Measured properties

compound & method & solid solubility [per cm³] \\
\hline
Si (interstitial, for Au, 1323 K) & experiment & 1.5e+15 \\
InAs (Zn and S co-doped, Zn/S = 3:1, for Zn + S, 1173 K) & experiment & 5.8e+20 \\